Reported measurements

Measurements on BaFe12O19 yield a saturation magnetostriction of -5 10⁻⁶.